Ge (acceptor, ionization energy, for Cu) by measurement -> defect level above the valence band 43.21 meV